Experimental results

Researchers measured S (monoclinic, specific gravity 60/60 F, 289 K) and found that its density is 1.96 g/cm³. Researchers measured Hg (R-3m, rhombohedral A10, 227 K) and found that its density is 14.26 g/cm³. Researchers measured NH4Al(SO4)2(H2O)12 (tschermigite, cubic) and found that its density is 1.64 g/cm³. When CaF2 (specific gravity 60/60 F, 289 K) is measured, the density is 3.18 g/cm³. Researchers measured Pa (293 K) and found that its density is 15.41 g/cm³. When CrPS4 (C2, directly measured density) is measured, the density is 2.88 g/cm³. When Zn (P63/mmc, A3, hcp) is measured, the density is 7.128 g/cm³. Researchers measured C (diamond, from specific gravity) and found that its density is 3.5 g/cm³.